Task: give the experimental result for Co2MnSi (Fm-3m, full Heusler).
Answer: Curie temperature 1010 K

Q: What Curie temperature has been measured for Ni54.27Mn21.30Ga24.43 (powder, on cooling, stress-relief annealed in vacuum)?
A: 340 K.

Q: What Curie temperature has been measured for Ni (cubic)?
A: 627 K.

Task: give the experimental result for La12Fe57.5As41 (Pmmn, approximate, from susceptibility rise at 0.5 T).
Answer: Curie temperature 125 K

Task: give the experimental result for EuO (Fm-3m, rock-salt).
Answer: Curie temperature 70 K

Task: give the experimental result for CuCr2Se4 (spinel).
Answer: Curie temperature 430 K

Task: give the experimental result for DyFe10Si2 (I4/mmm, ThMn12 type).
Answer: Curie temperature 566 K

Task: give the experimental result for ZnO (powder, thermally annealed undoped powder, ferromagnetism attributed to oxygen-vacancy clusters).
Answer: Curie temperature 340 K

Q: What Curie temperature has been measured for Pr0.8Na0.1K0.1MnO3?
A: 175 K.

Task: give the experimental result for Cr0.05Co0.95S2.
Answer: Curie temperature 170 K

Task: give the experimental result for Ni43Mn44Fe2Sn11 (polycrystal, austenite, Heusler, austenitic phase, arc-melted).
Answer: Curie temperature 298 K

Q: What Curie temperature has been measured for Ge0.92Mn0.08Te (polycrystal, 1.5e+21 carriers per cm³, rhombohedrally distorted NaCl)?
A: 20 K.

Task: give the experimental result for LaKMn0.8Fe0.2MoO6 (P222, powder, orthorhombic double perovskite).
Answer: Curie temperature 110 K

Task: give the experimental result for Fe7S8 (pyrrhotite).
Answer: Curie temperature 598 K

Q: What Curie temperature has been measured for HoN?
A: 18 K.

Q: What Curie temperature has been measured for Mn2Mo(CN)7(H2O)9 (P21/c, α)?
A: 51 K.

Task: give the experimental result for Au3.9Ag0.1V.
Answer: Curie temperature 28 K

Task: give the experimental result for CsFeF3.
Answer: Curie temperature 60 K

Q: What Curie temperature has been measured for Mn1.25Fe0.7P0.45Si0.55?
A: 322 K.

Q: What Curie temperature has been measured for La0.7Ca0.2Sr0.1MnO3 (in 10 kOe field)?
A: 312 K.

Q: What Curie temperature has been measured for Ca14MnSb11 (Ca14AlSb11 type)?
A: 65 K.

Q: What Curie temperature has been measured for La0.7Ba0.3MnO3 (Pnma, polycrystal, orthorhombic perovskite, approximate, onset of sharp rise in field-cooled magnetization at 500 Oe)?
A: 340 K.

Q: What Curie temperature has been measured for CoFe2O4?
A: 790 K.

Task: give the experimental result for Zn0.95Mn0.05O (film, PLD film on ZnO, depends on growth temperature).
Answer: Curie temperature 250 K

Task: give the experimental result for CuRb2Cl4(H2O)2.
Answer: Curie temperature 1 K

Task: give the experimental result for Gd4.75Pr0.25Si3.2Sn0.8 (Pnma, polycrystal, Gd5Si4 type orthorhombic, minimum of dM/dT in 1.6 T field; minor GdSi-type phase present).
Answer: Curie temperature 299 K

Q: What Curie temperature has been measured for Ni83.23P16.77 (amorphous, electrodeposited; ferromagnetic Tc from method of thermodynamic parameters)?
A: 75 K.

Task: give the experimental result for Bi2NiMnO6 (film).
Answer: Curie temperature 100 K

Task: give the experimental result for Cr5S6 (approximate).
Answer: Curie temperature 305 K

Task: give the experimental result for La2MnNiO6 (ordered perovskite).
Answer: Curie temperature 275 K

Q: What Curie temperature has been measured for CoRh0.5Fe1.5O4 (Fd-3m, spinel)?
A: 580 K.

Task: give the experimental result for HoAl2 (Fd-3m, MgCu2 type).
Answer: Curie temperature 28 K